Experimental results

| formula | density [g/cm³], lab-measured |
|---|---|
| ZnS (Ag-doped) | 4.09 |
| NbB2 (hexagonal) | 6.97 |
| Pb4(SO4)(CO3)2(OH)2 (leadhillite) | 6.55 |
| NH4H2AsO4 | 2.31 |
| Zn (hcp) | 7.17 |
| Fe9(PO4)4(OH)12 (laubmannite) | 3.33 |
| AuSb2 (Pa-3, aurostibite, calculated from X-ray cell) | 9.91 |
| LiGaGe2Se6 (orthorhombic, 93 K) | 4.384 |
| Na2CaAl4Si8O24(H2O)16 (Fd-3m, faujasite, from X-ray cell) | 1.914 |
| SiC (ceramic, hot-pressed, 99.3% SiC) | 3.221 |
| NdB6 (cubic, theoretical density) | 4.95 |
| Ca5(PO4)3F (fluorapatite) | 3.18 |